Laboratory data

CeB6 (Pm-3m, CaB6 type) | measured | Seebeck coefficient 2.8 μV/K
UBe13 (4 K) | measured | Seebeck coefficient -11 μV/K
Bi2Sr2CuO6 (strongly overdoped, 298 K) | measured | Seebeck coefficient -12.5 μV/K
Al71Pd21Mn7.92Re0.08 (quasicrystal, nominal composition, 300 K) | measured | Seebeck coefficient 27 μV/K
Ba7.65Ga14.42Si31.93 (Pm-3n, polycrystal, 1.4e+21 carriers per cm³, type-I clathrate, n-type, 298 K) | measured | Seebeck coefficient -41.6 μV/K
Gd (1000 K) | measured | Seebeck coefficient -0.8 μV/K
Na1.5Co2O4 (ceramic, highest value reached on warming, temperature not stated; nominal Na content; 77.8% dense) | measured | Seebeck coefficient 104 μV/K
CeFe2Co2Sb12 (Im-3, polycrystal, 6.5e+20 carriers per cm³, filled skutterudite, p-type, 98% dense, 298 K) | measured | Seebeck coefficient 125 μV/K
Fe3O4 (magnetite, approximate, above Verwey transition, 298 K) | measured | Seebeck coefficient -50 μV/K
CeRu4Sb12 (approximate peak value, near 100 K, 100 K) | measured | Seebeck coefficient 130 μV/K
Cr3B4 | measured | Seebeck coefficient -6.7 μV/K
TiC (Fm-3m, rock salt, along [100], 298 K) | measured | Seebeck coefficient -8 μV/K
Sb (polycrystal, rhombohedral, 300 K) | measured | Seebeck coefficient 45 μV/K
WSi2 | measured | Seebeck coefficient 0.2 μV/K
Tl2Ba2Ca0.75Y0.25Cu1.92Co0.08O8 (ceramic, Tl-2212, nominal cations, 300 K) | measured | Seebeck coefficient 51 μV/K
CeOs4P12 (Im-3, 5e+19 carriers per cm³, filled skutterudite, LaFe4P12 type, p-type, as-grown, 298 K) | measured | Seebeck coefficient 147 μV/K